formula, source, band gap [eV]
"C (diamond, indirect, approximate)", lab-measured, 5.45
"TiO2 (I41/amd, anatase, bulk value)", lab-measured, 3.2
LaMnO3 (approximate value), lab-measured, 1.1
"ZnSe (F-43m, zincblende, direct, low temperature, transmission and reflectivity)", lab-measured, 2.83
BN (h-BN), lab-measured, 6.1
GeBi2Te4 (trigonal), lab-measured, 0.19
"ZnO (P63mc, film, wurtzite)", lab-measured, 3.27
"InAs (low-temperature (0 K) value, listed with Varshni parameters)", lab-measured, 0.41
Ga2O3 (β), lab-measured, 4.5
"GaAs (direct, Varshni fit extrapolated to 0 K, photoluminescence, 0 K)", lab-measured, 1.52
"CuInSe2 (film, electrodeposited layer, approximate value)", lab-measured, 1.0
"TiO2 (I41/amd, anatase, indirect; bulk)", lab-measured, 3.2
Zn3Pb3TeV2O14 (trigonal), lab-measured, 3.68
CdSnAs2 (chalcopyrite), lab-measured, 0.3
Ga0.35In0.65P, lab-measured, 1.68
"InAs (approximate, quoted for nanowires)", lab-measured, 0.35
Ca5Ga2Sb6 (orthorhombic), lab-measured, 0.43
"Ga0.5In0.5P (zincblende, disordered cations, lattice matched to GaAs, composition approximate)", lab-measured, 1.91
Bi2Te3, lab-measured, 0.17
"AlN (F-43m, zinc blende, indirect)", lab-measured, 5.34
"BiI3 (layered rhombohedral, indirect)", lab-measured, 1.67
Cu2ZnSnSe4 (kesterite), lab-measured, 1.0
"In0.14Ga0.86N (film, pseudomorphic (strained) on GaN, photoreflection)", lab-measured, 2.99
"Si (diamond, 300 K)", lab-measured, 1.12